Reported measurements

InP ((100) face, p-type, chemically etched surface, with Au, 300 K) | experimental | Schottky barrier for holes 0.79 eV
Si ((111) face, p-type, with TiN) | experimental | Schottky barrier for holes 0.57 eV
Si ((100) face, p-type, ideality factor 1.02, effective zero-bias barrier, with Al, 298 K) | experimental | Schottky barrier for holes 0.697 eV
GaAs (p-type, vacuum-cleaved surface, with Pt) | experimental | Schottky barrier for holes 0.48 eV
CuInSe2 (effective barrier height, with Au) | experimental | Schottky barrier for holes 0.6 eV
Si (p-type, with Ni) | experimental | Schottky barrier for holes 0.5 eV
Si ((001) face, laterally homogeneous, image-force corrected, with PtSi) | experimental | Schottky barrier for holes 0.25 eV
GaN (p-type, Ti/Al gate stack annealed at 800 C, interface structurally modified, with Ti) | experimental | Schottky barrier for holes 1.6 eV
SiC (P63mc, (0001) face, 4H, p-type, contact annealed at 300 C, with Ti) | experimental | Schottky barrier for holes 2.07 eV
GaAs (interface Fermi level relative to valence band maximum, with Al) | experimental | Schottky barrier for holes 0.62 eV
Si ((111) face, epitaxial, 7-fold type B interface, with NiSi2) | experimental | Schottky barrier for holes 0.33 eV
Si (p-type, with Ni) | experimental | Schottky barrier for holes 0.51 eV